Reported measurements

MgO (for Co, 1273 to 2123 K) | measured | diffusion prefactor D0 5.78e-05 cm²/s
Nb (below 1000 K, for T) | measured | diffusion prefactor D0 0.00045 cm²/s
Sn (tetragonal, for Sn, in the basal plane, 423 to 496 K) | measured | diffusion prefactor D0 1.4 cm²/s
Ti (polycrystal, β, higher-energy term of two, for Nb, 1273 to 1873 K) | measured | diffusion prefactor D0 20 cm²/s
Fe0.9523Ni0.0477 (polycrystal, for Ni, 1193 to 1513 K) | measured | diffusion prefactor D0 0.015 cm²/s
NaCl (for I, 800 to 970 K) | measured | diffusion prefactor D0 500 cm²/s
Pt (first term of two-exponential fit, for Pt, 1523 to 1998 K) | measured | diffusion prefactor D0 0.06 cm²/s
Sn (for Ag, in the basal plane, 408 to 498 K) | measured | diffusion prefactor D0 0.18 cm²/s
Fe (for Fe, 1082 to 1178 K) | measured | diffusion prefactor D0 1.9 cm²/s
Fe0.947V0.053 (polycrystal, for Fe, 1173 to 1466 K) | measured | diffusion prefactor D0 1.87 cm²/s
Au (for Zn, 969 to 1287 K) | measured | diffusion prefactor D0 0.082 cm²/s
Si (intrinsic, singly negative vacancy term, for Sb) | measured | diffusion prefactor D0 15 cm²/s
NaAlSi3O8 (albite, for Na, 573 to 1073 K) | measured | diffusion prefactor D0 0.0057 cm²/s
Au0.525Cd0.475 (for Au, 643 to 843 K) | measured | diffusion prefactor D0 0.23 cm²/s
Ni (for H) | measured | diffusion prefactor D0 0.0067 cm²/s
Fe (Fm-3m, austenite (γ, fcc), for Co) | measured | diffusion prefactor D0 90 cm²/s
Fe (α, bcc, for N) | measured | diffusion prefactor D0 0.003 cm²/s
Cd (for Cd) | measured | diffusion prefactor D0 0.1 cm²/s
Cu (for Ni, 973 to 1348 K) | measured | diffusion prefactor D0 2.7 cm²/s
Si (for S, 1323 to 1643 K) | measured | diffusion prefactor D0 0.92 cm²/s
SiO2 (amorphous, film, combined fit to two data sets, for Ga, 1073 to 1523 K) | measured | diffusion prefactor D0 0.00052 cm²/s
Ni (for H, 703 to 1123 K) | measured | diffusion prefactor D0 0.0095 cm²/s
Fe (α, dilute, for C) | measured | diffusion prefactor D0 0.02 cm²/s
Ni (fcc, for Ni) | measured | diffusion prefactor D0 1.77 cm²/s